According to lab measurements, V5Si3 (tetragonal) has a unit cell of a = 9.431 Å, c = 4.756 Å.
In the laboratory, Pr5Co19B6 (P6/mmm, 298 K) shows a unit cell of a = 5.139 Å.
According to lab measurements, CeNa(WO4)2 (I41/a, scheelite type) has a unit cell of a = 5.32 Å, c = 11.59 Å.
In the laboratory, La1.86Sr1.14Cu2O6.22 (Sr3Ti2O7 type, tetragonal, annealed in O2) shows a unit cell of a = 3.868 Å, c = 20.051 Å.
According to lab measurements, NiSe1.25 (powder, monoclinic, distorted NiAs type, 293 K) has a unit cell of a = 6.224 Å, b = 3.635 Å.
According to lab measurements, Cu2SnS3 (tetragonal) has a unit cell of c = 10.842 Å.
In the laboratory, HoFeO3 (orthorhombic) shows a unit cell of a = 5.278 Å, b = 5.591 Å, c = 7.602 Å.
According to lab measurements, KNO2 (Fm-3m, cubic, 373 K) has a unit cell of a = 6.7 Å.
In the laboratory, K2NiF6 (Fm-3m, K2PtCl6 type) shows a unit cell of a = 8.124 Å.
In the laboratory, MnCr2O4 (spinel) shows a unit cell of a = 8.426 Å.
In the laboratory, PbCO3 (cerussite) shows a unit cell of a = 5.15 Å, b = 8.47 Å, c = 6.11 Å.
According to lab measurements, CdS (F-43m, film, cubic (zincblende), chemical bath deposited on ITO, annealed in H2 at 250 C) has a unit cell of a = 5.793 Å.
According to lab measurements, Hg3S2Cl2 (γ, orthorhombic) has a unit cell of a = 9.081 Å.
In the laboratory, Au0.466Ag0.121Cu0.413 (Fm-3m, fcc, nominal composition, quenched from 600 C) shows a unit cell of a = 3.902 Å.
According to lab measurements, Dy5Sb3 (P63/mcm, D8_8) has a unit cell of a = 8.87 Å, c = 6.266 Å.
According to lab measurements, Mn3.25Ge (P63/mmc, D0_19, low-temperature phase) has a unit cell of a = 5.35 Å.
In the laboratory, Ni72.3P20.4Sn7.3 (Fm-3m, T2, C6Cr23 type, composition by EDX/WDS, annealed at 850 C) shows a unit cell of a = 11.111 Å.
In the laboratory, RbGaSnS4 (β, monoclinic) shows a unit cell of a = 7.252 Å, b = 12.377 Å, c = 17.57 Å.
According to lab measurements, Fe0.1Cu0.9 (Fm-3m, powder, fcc, ball-milled, nanocrystalline metastable solid solution) has a unit cell of a = 3.621 Å.
In the laboratory, Ti0.225Co0.775 (cubic TiCo3) shows a unit cell of a = 3.606 Å.
In the laboratory, LiClO4(H2O)3 (P63mc, LiClO4.3H2O type) shows a unit cell of a = 7.71 Å, c = 5.42 Å.
In the laboratory, Na3La9(BO3)8O3 (powder, hexagonal) shows a unit cell of c = 8.727 Å.
According to lab measurements, Al4(P4O12)3 (I-43d, cubic, Al4(P4O12)3 type) has a unit cell of a = 13.73 Å.
In the laboratory, RhTe (NiAs type) shows a unit cell of a = 3.99 Å, c = 5.66 Å.
In the laboratory, BaCO3 (witherite) shows a unit cell of a = 5.313 Å, b = 8.896 Å, c = 6.428 Å.
In the laboratory, Ca10(SiO4)(PO4)4(SO4)(OH)2 (P63/m, apatite) shows a unit cell of a = 9.44 Å, c = 6.96 Å.
In the laboratory, Co2SnO4 (Fd-3m, spinel) shows a unit cell of a = 8.6 Å.
In the laboratory, Sn (Fd-3m, α, diamond, 298 K) shows a unit cell of a = 6.491 Å.
In the laboratory, GaSb (cubic) shows a unit cell of a = 6.09 Å.
In the laboratory, Nd1.3Ba1.7Cu3O7 (ceramic, tetragonal Nd-123, oxygen-annealed, O content nominal) shows a unit cell of a = 3.891 Å, c = 11.662 Å.
In the laboratory, BaTi0.94Ce0.06O3 (Pm-3m, ceramic, cubic perovskite) shows a unit cell of a = 4.03 Å.
In the laboratory, Cs2CdMn(BeF4)3 (P213, langbeinite type) shows a unit cell of a = 10.451 Å.